[lab-measured] UPt3 (P63/mmc, MgCd3 type, approximate value, for U): ordered moment = 0.02 μB
[lab-measured] NdBa2Cu3O6.1 (tetragonal, Cu plane site, low temperature, below second magnetic transition, for Cu): ordered moment = 0.81 μB
[lab-measured] Ce (P63/mmc, hexagonal, approximate, for Ce): ordered moment = 0.6 μB
[lab-measured] DyCo2Si2 (for Dy): ordered moment = 9.4 μB
[lab-measured] Tb3Fe5O12 (garnet, site C'1, double umbrella structure, for Tb, 80 K): ordered moment = 4.72 μB
[lab-measured] Ni3Fe (ordered alloy, order about 0.9 assumed, for Fe): ordered moment = 2.97 μB
[lab-measured] Tb0.75Y0.25Co3B2 (for Tb, 7 K): ordered moment = 2.4 μB
[lab-measured] Sr2IrO4 (for Ir): ordered moment = 0.3 μB